Measured properties

As measured, Cu (fcc, derived from single-crystal elastic constants, along [100]) is found to have a Young's modulus of 66.7 GPa.
As measured, Cu (maximum over directions, along [111]) is found to have a Young's modulus of 190.25 GPa.